Nb (polycrystal, 99.9% pure wire, vacuum annealed at 1000 C, 293 K) was studied experimentally, and its resistivity equals 15.24 μΩ cm.
Cu3Au (atomically disordered, 293 K) was studied experimentally, and its resistivity equals 11.32 μΩ cm.
Cu (polycrystal, rolled and annealed foil, typical) was studied experimentally, and its resistivity equals 1.72 μΩ cm.
Pb (Fm-3m, fcc, 293 K) was studied experimentally, and its resistivity equals 20.648 μΩ cm.
Cu0.787Ni0.213 (solid solution, 20 wt% Ni) was studied experimentally, and its resistivity equals 30 μΩ cm.
As measured, Au (100 K) is found to have a resistivity of 0.625 μΩ cm.
As measured, Al0.989Mg0.011 (alloy, 99 wt% Al, 293 K) is found to have a resistivity of 3.18 μΩ cm.
Sn (298 K) was studied experimentally, and its resistivity equals 11.1 μΩ cm.
As measured, Fe78B13Si9 (amorphous) is found to have a resistivity of 130 μΩ cm.
As measured, Ca (Fm-3m, fcc, ideal resistivity, impurity part subtracted, 273.15 K) is found to have a resistivity of 3.6 μΩ cm.
As measured, Cu (annealed, 273 K) is found to have a resistivity of 1.584 μΩ cm.
As measured, Ti (789 K) is found to have a resistivity of 137 μΩ cm.
As measured, V3Ge is found to have a resistivity of 113.1 μΩ cm.
Cu (conductivity, conductor-grade copper) was studied experimentally, and its resistivity equals 1.79 μΩ cm.
Li (electrical conductivity, 273 K) was studied experimentally, and its resistivity equals 8.55 μΩ cm.
Ir (ideal, residual resistivity subtracted, 295 K) was studied experimentally, and its resistivity equals 5.07 μΩ cm.